formula	unit cell (measured)
Lu2SiO5 (monoclinic)	a = 14.28 Å, b = 6.64 Å